Experimental results

composition & method & formation enthalpy [kJ/mol] \\
\hline
Co(NH3)3(N3)3 (298 K) & experiment & 400.4 \\
NaF (298 K) & experiment & -569 \\
Co(OH)2 (hexagonal, 298 K) & experiment & -541.4 \\
NaH (cubic, 298 K) & experiment & -56.5 \\
P (red, triclinic, 298 K) & experiment & -17.6 \\
CaAl2O4(H2O)10 (298 K) & experiment & -5291.9 \\
FeCr2O4 (chromite, 298 K) & experiment & -1444.7 \\
FeOOH (akaganeite (β)) & experiment & -554.7 \\
Sr(ClO3)2 (298 K) & experiment & -766 \\
TiS (298.15 K) & experiment & -282.1 \\
ZrBr4 (298 K) & experiment & -803 \\
Li3BN2 (298 K) & experiment & -534.5 \\
UB2 (298 K) & experiment & -164.5 \\
C (Fd-3m, diamond, 298 K) & experiment & 1.879 \\
FeF2 (298 K) & experiment & -706 \\
NaH (fcc) & experiment & -56.31 \\
P (red, 298 K) & experiment & -17 \\
NiS (rhombohedral, 298 K) & experiment & -87.9 \\
FeClO (orthorhombic) & experiment & -410 \\
Fe2Ti (298 K) & experiment & -87.446 \\
ScAs (Fm-3m, NaCl type, 298 K) & experiment & -272.7 \\
AlO(OH) (boehmite, 298 K) & experiment & -985.3 \\
As4Se4 (P21/c, monoclinic, 298.15 K) & experiment & -154 \\
CuBr (F-43m, sphalerite) & experiment & -104.6 \\
Na5P3O10 & experiment & -4399.1 \\
TiO2 (rhombic form) & experiment & -912 \\
Na2W4O13 & experiment & -4146 \\
LaNi5 (298 K) & experiment & -159 \\
BiI3 (298 K) & experiment & -150 \\
TiO2 (P42/mnm, rutile, 298 K) & experiment & -942 \\
TiB2 (hexagonal, 298 K) & experiment & -315.9 \\
Cu2O (298 K) & experiment & -170.8 \\